Reported measurements

[experimental] Al2O3(H2O)3 (monoclinic, 298 K): formation enthalpy = -2586.5 kJ/mol
[experimental] CdO: formation enthalpy = -255.6 kJ/mol
[experimental] ErCl3 (C2/m, monoclinic AlCl3 type, 298 K): formation enthalpy = -995 kJ/mol
[experimental] Sc2O3 (Ia-3, C-type (bcc), 298.15 K): formation enthalpy = -1909 kJ/mol
[experimental] SnO2 (298 K): formation enthalpy = -578.1 kJ/mol
[experimental] As4O6 (298 K): formation enthalpy = -1300 kJ/mol
[experimental] NH4IO3 (298 K): formation enthalpy = -385.8 kJ/mol
[experimental] FeSO4 (298 K): formation enthalpy = -928 kJ/mol
[experimental] Sb2S3 (amorphous, orange, 298 K): formation enthalpy = -147.3 kJ/mol
[experimental] Al(OH)3: formation enthalpy = -1293 kJ/mol
[experimental] AlSb: formation enthalpy = -50.2 kJ/mol
[experimental] (NH4)2SO4 (298 K): formation enthalpy = -1179.3 kJ/mol
[experimental] Pt(NH3)3Cl(ClO4) (298 K): formation enthalpy = -577.4 kJ/mol
[experimental] HgO (red, 298 K): formation enthalpy = -91 kJ/mol
[experimental] Ir2S3 (298 K): formation enthalpy = -208.84 kJ/mol
[experimental] TlNO3 (298 K): formation enthalpy = -244 kJ/mol